When CaH2 (β) is measured, the melting point is 1273 K.
Researchers measured Mg2SiO4 (forsterite) and found that its melting point is 2172 K.
Researchers measured La2(WO4)3 (C2/c, monoclinic) and found that its melting point is 1338 K.
Researchers measured Ne (solid) and found that its melting point is 24.19 K.
When O2 (Pm-3n, γ) is measured, the melting point is 54.4 K.
Researchers measured CaCl2(H2O)6 (incongruent) and found that its melting point is 304 K.
When Cd3As2 (congruent, maximum melting temperature, under 20 kPa vapor) is measured, the melting point is 988 K.
Researchers measured WOF4 and found that its melting point is 378 K.
When V is measured, the melting point is 2206 K.
Researchers measured CaZrSiO5 and found that its melting point is 1855 K.
Researchers measured Si4O3Br10 and found that its melting point is 182 K.
Researchers measured KI and found that its melting point is 954.15 K.
Researchers measured Sn (freezing point) and found that its melting point is 505.08 K.
Researchers measured FeTiO3 (ilmenite) and found that its melting point is 1683 K.
When Co0.68Nb0.32 (Fd-3m, C15 Laves, congruent) is measured, the melting point is 1753 K.
Researchers measured ZnIn2Se4 (I-4, defect chalcopyrite) and found that its melting point is 1250 K.
Researchers measured Ti and found that its melting point is 1946 K.
Researchers measured BeO (tetragonal) and found that its melting point is 2853 K.
When ZrF4 (under own vapour pressure above 1 atm) is measured, the melting point is 1205 K.
When Ba (Im-3m, bcc) is measured, the melting point is 1000 K.
When Nd is measured, the melting point is 1298 K.
Researchers measured WB (I41/amd, α) and found that its melting point is 2938 K.
Researchers measured KH2PO4 and found that its melting point is 526.15 K.
Researchers measured Mn2SiO4 (orthorhombic) and found that its melting point is 1620 K.
Researchers measured AgSbTe2 (composition also given as Ag19Sb29Te52) and found that its melting point is 830 K.
Researchers measured Ge (diamond cubic) and found that its melting point is 1211 K.
Researchers measured Fe2SiO4 (orthorhombic) and found that its melting point is 1490 K.
When Ti (bcc) is measured, the melting point is 1958 K.